Experimental results

Ca(UO2)6O4(OH)6(H2O)8 (becquerelite) | experimental | density 5.14 g/cm³
Fe2(TeO3)2(SO4)(H2O)3 (Pnma, poughite) | experimental | density 3.75 g/cm³
ZnF2 (298 K) | experimental | density 4.95 g/cm³
Yb2O3 (body-centred cubic) | experimental | density 9.18 g/cm³
CdInSe2 (tetragonal) | experimental | density 4.97 g/cm³
Yb2S3 (theoretical density) | experimental | density 6.04 g/cm³
MgSiO3 (Pbca, enstatite) | experimental | density 3.22 g/cm³
TlGaSe2 (293 K) | experimental | density 6.34 g/cm³
Sr (293 K) | experimental | density 2.61 g/cm³
VB2 | experimental | density 5.05 g/cm³
PdSe (P42/m) | experimental | density 7.8 g/cm³
NiAs (nickeline) | experimental | density 7.784 g/cm³
CaSeO4(H2O)2 (monoclinic) | experimental | density 2.75 g/cm³
MgO (whiskers) | experimental | density 3.6 g/cm³
Au (listed as specific gravity) | experimental | density 19.3 g/cm³
SmBr3(H2O)6 (295 K) | experimental | density 2.97 g/cm³